[measured] CuInSe2 (300 K): optical gap = 1.01 eV
[measured] ZnTe (film, N-doped, sputtered at 180 C in Ar with 1% N2, approximate, possible secondary phase, UV-Vis absorption): optical gap = 2.1 eV
[measured] SnS2 (amorphous, film, indirect, n-type, chemical bath deposited): optical gap = 2.2 eV
[measured] Fe2O3 (R-3c, α, hematite, corundum structure, optical absorption): optical gap = 1.9 eV
[measured] NiO (optical absorption edge): optical gap = 3.8 eV
[measured] EuS (Fm-3m, film, NaCl type, approximate, film about 100 nm thick, optical absorption edge, 300 K): optical gap = 1.7 eV
[measured] InAs0.06Sb0.94 (film, epilayer on GaAs, residual strain, optical absorption fit, 298 K): optical gap = 0.13 eV
[measured] WS2 (powder, UV-vis diffuse reflectance): optical gap = 1.66 eV